Values from experiment

When ZnS is measured, the transverse speed of sound is 2.83 km/s. When Na0.71Ca0.29Al1.29Si2.71O8 (plagioclase, displacement along [100], along [010]) is measured, the transverse speed of sound is 3.61 km/s. When Mg0.8Fe0.2SiO3 (orthopyroxene, 298 K) is measured, the transverse speed of sound is 4.7 km/s. When ZnS (F-43m, zincblende, along [100]) is measured, the transverse speed of sound is 3.3 km/s. Researchers measured SiC (ceramic, armour-grade tile, density 3.152 g/cm3) and found that its transverse speed of sound is 7.54 km/s. Researchers measured Al2O3 (R-3c, slow shear wave, along [11-20]) and found that its transverse speed of sound is 5.79 km/s. When Co2GeO4 (Fd-3m, polycrystal, spinel) is measured, the transverse speed of sound is 3.55 km/s. Researchers measured MgAl5.2O8.8 (Fd-3m, spinel, displacement [001], along [110]) and found that its transverse speed of sound is 6.598 km/s. Researchers measured KAl3Si3O10(OH)2 (muscovite, mean value for mineral) and found that its transverse speed of sound is 3.36 km/s. Researchers measured (Mn0.02Fe0.64Mg0.23Ca0.11)3Al2Si3O12 (Ia-3d, garnet, displacement along [001], along [110]) and found that its transverse speed of sound is 4.87 km/s. When Sr(NO3)2 (along [111], 293 K) is measured, the transverse speed of sound is 2.12 km/s. Researchers measured V (cubic, 0 K) and found that its transverse speed of sound is 2.87 km/s.